| compound | static permittivity, measured |
|---|---|
| Ba(Gd0.5Ta0.5)O3 (ceramic, microwave) | 36 |